compound & method & Schottky defect formation energy [eV] \\
\hline
KCl (Fm-3m, NaCl structure) & experiment & 2.26 \\
NaCl (Fm-3m, NaCl structure, enthalpy) & experiment & 2.44 \\
CsBr (593 to 823 K) & experiment & 2 \\
NaCl (enthalpy per Schottky pair) & experiment & 2.3 \\
PbCl2 & experiment & 1.5 \\
CsCl (Pm-3m, CsCl structure) & experiment & 1.86 \\
UO2 & experiment & 6.4 \\
NaI (analysis includes long-range electrostatic interactions) & experiment & 2 \\
LiBr (Fm-3m, NaCl structure) & experiment & 1.8 \\